Researchers measured BiH(PO3)4 (O-H covalent bond of the acidic hydrogen, from crystal structure, for O-H) and found that its bond length is 0.97 Å.